By experiment, one obtains for Ni a linear thermal expansion coefficient of 12.4 10⁻⁶/K.
Measurements on Ni (200 K) yield a linear thermal expansion coefficient of 11.3 10⁻⁶/K.
By experiment, one obtains for ZnSe (300 K) a linear thermal expansion coefficient of 7.5 10⁻⁶/K.
Measurements on YAlO3 (perovskite) yield a linear thermal expansion coefficient of 9 10⁻⁶/K.
Measurements on Ni (273 to 373 K) yield a linear thermal expansion coefficient of 12.5 10⁻⁶/K.
Measurements on Bi4(SiO4)3 (ceramic, sintered at 900 °C) yield a linear thermal expansion coefficient of 7.09 10⁻⁶/K.
By experiment, one obtains for YBa2Cu3O7 (along c, 298 to 873 K) a linear thermal expansion coefficient of 25 10⁻⁶/K.
By experiment, one obtains for W (certified reference material, 200 K) a linear thermal expansion coefficient of 4.1 10⁻⁶/K.
By experiment, one obtains for Ag (approximate value) a linear thermal expansion coefficient of 20 10⁻⁶/K.
Measurements on Cu (electrolytic copper, 273 to 573 K) yield a linear thermal expansion coefficient of 17.5 10⁻⁶/K.
By experiment, one obtains for Ge (p-type) a linear thermal expansion coefficient of 5.8 10⁻⁶/K.
By experiment, one obtains for La0.9Sr0.1Ga0.8Mg0.2O3 (ceramic, perovskite, oxygen-deficient, O3-delta, 300 to 1073 K) a linear thermal expansion coefficient of 10.4 10⁻⁶/K.